Experimental results

W2C (film, for W) by measurement -> core-level binding energy 31.36 eV
Sb (4d, for Sb) by measurement -> core-level binding energy 32.1 eV
Li2CO3 (film, C 1s, surface layer on Li6PS5Cl, referenced to Cl 2p3/2 at 198.5 eV, for C) by measurement -> core-level binding energy 288.6 eV
SiO2 (2p, C 1s = 285.0 eV reference, for Si) by measurement -> core-level binding energy 103.5 eV
Co (2p3/2, for Co) by measurement -> core-level binding energy 778.4 eV
BaSO4 (4p3/2, for Ba) by measurement -> core-level binding energy 180 eV
Sb2O5 (3d3/2, for Sb) by measurement -> core-level binding energy 540.2 eV
Ag (3d5/2, relative to Fermi level, sputter-cleaned, for Ag) by measurement -> core-level binding energy 368.25 eV
Pr (O2,3, for Pr) by measurement -> core-level binding energy 23 eV
Ru (film, 3d3/2, for Ru) by measurement -> core-level binding energy 284.12 eV
Ti (2p3/2, for Ti) by measurement -> core-level binding energy 454 eV
Yb (4s1/2, for Yb) by measurement -> core-level binding energy 487 eV
Li2Si2O5 (amorphous, O 1s, non-bridging oxygen, pristine glass, for O) by measurement -> core-level binding energy 528.8 eV
MgF2 (Mg 1s, for Mg) by measurement -> core-level binding energy 1306.5 eV
LiNi0.4Mn0.4Co0.2O2 (R-3m, powder, alpha-NaFeO2 type, 2p3/2, referenced to C 1s at 284.8 eV, for Co) by measurement -> core-level binding energy 780.3 eV
Ge (3d, for Ge) by measurement -> core-level binding energy 29.2 eV
In (4p, for In) by measurement -> core-level binding energy 73.5 eV
TiO2 (anatase, 2p1/2, charge referenced to Ti 2p3/2 at 458.8 eV, for Ti) by measurement -> core-level binding energy 464.5 eV
K2Cr2O7 (2p, for K) by measurement -> core-level binding energy 293 eV
S (α (cyclooctasulfur), 2p3/2, referenced to Au 4f7/2 at 84.0 eV, for S) by measurement -> core-level binding energy 164.2 eV
CaCO3 (powder, 2p3/2, for Ca) by measurement -> core-level binding energy 347.3 eV
Cs2SnI6 (Fm-3m, film, 3d5/2, solution-processed, approximate, for Sn) by measurement -> core-level binding energy 488 eV
K2HAsO4 (3s, charging-corrected, relative to vacuum, for K) by measurement -> core-level binding energy 38 eV
CsI (4p3/2, for Cs) by measurement -> core-level binding energy 160.6 eV
MoO3 (Mo 3d5/2, for Mo) by measurement -> core-level binding energy 232.5 eV
SrTiO3 (film, 2p3/2, for Ti) by measurement -> core-level binding energy 458.4 eV
Ti (2p, for Ti) by measurement -> core-level binding energy 454.1 eV
Ta2O5 (film, 4f7/2, for Ta) by measurement -> core-level binding energy 26.8 eV
Co3O4 (1s, lattice oxygen, C 1s at 284.3 eV, for O) by measurement -> core-level binding energy 529.57 eV
Cu (2p3/2, Mg K-alpha source, for Cu) by measurement -> core-level binding energy 932.66 eV
Pb (5p3/2, for Pb) by measurement -> core-level binding energy 83.3 eV
Y2O3 (film, 3d5/2, sputtered film on nitrided Ge, for Y) by measurement -> core-level binding energy 156.6 eV